Reported measurements

## AlN (P63mc, film, wurtzite, on SiC substrate)
Experimental results
unit cell: a = 3.11 Å

## Na5P3O10(H2O)6
Experimental results
unit cell: a = 10.37 Å, b = 9.848 Å, c = 7.615 Å

## KNbO3 (perovskite, single lattice constant given, cubic cell implied)
Experimental results
unit cell: a = 4.007 Å

## Au0.75Cu0.09In0.16 (P63/mmc, powder, hcp ζ, quenched from 475 °C, 303 K)
Experimental results
unit cell: a = 2.884 Å, c = 4.753 Å

## LiAl11O17 (P63/mmc, β-alumina, ion-exchanged from Na β-alumina with about 25% excess soda)
Experimental results
unit cell: a = 5.596 Å, c = 22.57 Å

## CdTe (cubic)
Experimental results
unit cell: a = 6.48 Å

## K0.84Na0.16AlSiO4 (orthorhombic O2, composition approximate, about 15 wt% NaAlSiO4)
Experimental results
unit cell: a = 8.9 Å, b = 10.5 Å, c = 8.5 Å

## Zr2InC (P63/mmc, Cr2AlC type)
Experimental results
unit cell: c = 14.9 Å

## Cu0.5Ni1.25Sn1.25S4 (cubic)
Experimental results
unit cell: a = 10.31 Å

## Nb2O5 (T (orthorhombic), 298 K)
Experimental results
unit cell: c = 3.93 Å

## (NO)3Eu2(NO3)9 (P4132)
Experimental results
unit cell: a = 13.411 Å

## GdFeO3 (orthorhombic perovskite, Pbnm)
Experimental results
unit cell: a = 5.349 Å, b = 5.609 Å, c = 7.669 Å

## TmGaZn2O5 (P63/mmc, (1,2)-type)
Experimental results
unit cell: a = 3.392 Å, c = 21.93 Å

## YbGaZn9O12 (R-3m, (1,9)-type)
Experimental results
unit cell: a = 3.296 Å, c = 87.66 Å

## K2Pb(OH)6 (R-3)
Experimental results
unit cell: a = 6.621 Å, c = 12.975 Å

## La0.42Nd0.08Ca0.5MnO3 (polycrystal)
Experimental results
unit cell: a = 5.41 Å, b = 7.637 Å, c = 5.426 Å

## Si(V0.9Ru0.1)3 (Pm-3n, A15)
Experimental results
unit cell: a = 4.707 Å

## HgSe (298 K)
Experimental results
unit cell: a = 6.082 Å

## Al2O3 (γ, cubic)
Experimental results
unit cell: a = 7.926 Å

## Mg2GeO4 (powder, 297.95 K)
Experimental results
unit cell: a = 10.292 Å, b = 6.023 Å, c = 4.906 Å

## K2ZnSn3Se8 (orthorhombic)
Experimental results
unit cell: c = 18.384 Å

## NiFe2O4
Experimental results
unit cell: a = 8.337 Å

## MgAl2O4 (Fd-3m, spinel)
Experimental results
unit cell: a = 8.1 Å

## ThFe4P12 (Im-3, filled skutterudite)
Experimental results
unit cell: a = 7.8 Å